compound, source, zone-centre LO phonon [THz]
"Ge (Fd-3m, diamond, TO and LO degenerate at zone centre, 300 K)", experimental, 9.02
GaP, experimental, 12.08
GaAs (300 K), experimental, 8.6
ZnS, experimental, 10.47
RbCl, experimental, 5.284